Reported measurements

In the laboratory, Ni75Al25 (Pm-3m, L12, ordered phase) shows a vacancy formation energy of 1.81 eV.